Reported measurements

[measured] FeS2 (Pnnm, marcasite, given as specific gravity): density = 4.92 g/cm³
[measured] MgSO4(H2O)7 (orthorhombic, 298 K): density = 1.636 g/cm³
[measured] KAlSi2O6 (leucite, tetragonal, 298 K): density = 2.469 g/cm³
[measured] Ba(Cd0.5Os0.5)O3 (perovskite-type): density = 7.748 g/cm³
[measured] ThBe13 (given as specific gravity): density = 4.1 g/cm³
[measured] FeSi2 (Cmce, β): density = 4.93 g/cm³
[measured] Fe2(SO4)3(H2O)9 (coquimbite, calculated from measured unit cell): density = 2.137 g/cm³
[measured] CsH (Fm-3m, rock salt, X-ray density): density = 3.41 g/cm³